Values from experiment

KTaO3 (perovskite, cubic or pseudocubic cell) | measured | unit cell a = 3.99 Å